Task: give the experimental result for Li (sublimation enthalpy to gas).
Answer: cohesive energy 159 kJ/mol

Task: give the experimental result for Mg (atomization enthalpy at 25 C, 298 K).
Answer: cohesive energy 147.1 kJ/mol

Task: give the experimental result for Pd (enthalpy of atomization at 298 K, from standard state, 298 K).
Answer: cohesive energy 376.6 kJ/mol

Q: What cohesive energy has been measured for V (standard enthalpy of atomization, 298 K)?
A: 514 kJ/mol.

Task: give the experimental result for Si (enthalpy of formation of gaseous atoms at 298 K, 298 K).
Answer: cohesive energy 452 kJ/mol

Task: give the experimental result for Zn (enthalpy of atomization at 298 K, 298 K).
Answer: cohesive energy 130 kJ/mol

Q: What cohesive energy has been measured for Rh (sublimation enthalpy to atoms)?
A: 556 kJ/mol.

Q: What cohesive energy has been measured for Cu (fcc, atomisation enthalpy at 298 K, 298 K)?
A: 339.3 kJ/mol.

Q: What cohesive energy has been measured for Rb (atomisation enthalpy at 298 K, 298 K)?
A: 81.6 kJ/mol.

Q: What cohesive energy has been measured for Ga (enthalpy of atomization)?
A: 277 kJ/mol.

Q: What cohesive energy has been measured for Ca (heat of sublimation at 25 C, 298 K)?
A: 176.2 kJ/mol.

Q: What cohesive energy has been measured for Au (fcc, heat of sublimation)?
A: 366.1 kJ/mol.

Task: give the experimental result for Rh (standard atomization enthalpy).
Answer: cohesive energy 556 kJ/mol

Q: What cohesive energy has been measured for Cd (heat of atomization at 298 K, 298 K)?
A: 111 kJ/mol.

Task: give the experimental result for Pb (standard enthalpy of atomisation at 298 K, 298 K).
Answer: cohesive energy 195 kJ/mol

Q: What cohesive energy has been measured for Pt (heat of atomization at 298 K, 298 K)?
A: 566 kJ/mol.

Q: What cohesive energy has been measured for NaCl (298 K)?
A: 640.15 kJ/mol.

Task: give the experimental result for C (enthalpy of formation of monatomic gas).
Answer: cohesive energy 716.7 kJ/mol

Q: What cohesive energy has been measured for Ba (Im-3m, bcc, sublimation enthalpy)?
A: 180 kJ/mol.

Q: What cohesive energy has been measured for Se (enthalpy of atomisation at 298 K, 298 K)?
A: 210 kJ/mol.

Task: give the experimental result for Na (enthalpy of atomisation at 298 K, 298 K).
Answer: cohesive energy 107.5 kJ/mol

Task: give the experimental result for Rb (enthalpy of sublimation).
Answer: cohesive energy 85.8 kJ/mol

Task: give the experimental result for Mn (heat of atomization at 298 K, 298 K).
Answer: cohesive energy 286 kJ/mol

Task: give the experimental result for Li (Im-3m, bcc, sublimation enthalpy at 298 K, 298 K).
Answer: cohesive energy 159.3 kJ/mol

Task: give the experimental result for Re (standard atomisation enthalpy).
Answer: cohesive energy 791 kJ/mol

Q: What cohesive energy has been measured for Mo (enthalpy of atomization from standard state, 298 K)?
A: 659 kJ/mol.

Q: What cohesive energy has been measured for Sb (standard enthalpy of atomization)?
A: 262 kJ/mol.

Q: What cohesive energy has been measured for Ag (enthalpy of atomization)?
A: 285 kJ/mol.

Q: What cohesive energy has been measured for Li (standard enthalpy of sublimation)?
A: 160.7 kJ/mol.

Q: What cohesive energy has been measured for Cd (enthalpy of atomisation at 298 K, not 0 K, 298 K)?
A: 111.8 kJ/mol.

Task: give the experimental result for Ca.
Answer: cohesive energy 178 kJ/mol

Task: give the experimental result for Rh (standard enthalpy of atomisation at 298.15 K, 298 K).
Answer: cohesive energy 555 kJ/mol